When YVO4 (I41/amd, approximate literature average, along a) is measured, the linear thermal expansion coefficient is 3 10⁻⁶/K.
When ZrSiO4 (zircon, mean over a temperature range) is measured, the linear thermal expansion coefficient is 4.5 10⁻⁶/K.
When LiAlSiO4 (eucryptite, 293 to 973 K) is measured, the linear thermal expansion coefficient is -8.6 10⁻⁶/K.
Researchers measured MgO (ceramic, mean up to the upper temperature) and found that its linear thermal expansion coefficient is 13.6 10⁻⁶/K.